The conduction band of Ba₄SiSb₂Se₁₁ lies 1.43 eV above its valence band.

The band gap of PtSc is 0 eV, as it is metallic.